[experimental] Co (1500 K): thermal conductivity = 43.7 W/(m K)
[experimental] Tl9BiTe6 (lattice part, 300 K): thermal conductivity = 0.39 W/(m K)
[experimental] MgO (373 K): thermal conductivity = 36.4 W/(m K)
[experimental] Si (473 K): thermal conductivity = 88 W/(m K)
[experimental] Pt (373 K): thermal conductivity = 73 W/(m K)
[experimental] KI (299 K): thermal conductivity = 2.09 W/(m K)
[experimental] CaCO3 (273 K): thermal conductivity = 5 W/(m K)
[experimental] Ca0.97Yb0.03F2.03 (3% Yb-doped CaF2, approximate, 120 K): thermal conductivity = 4.2 W/(m K)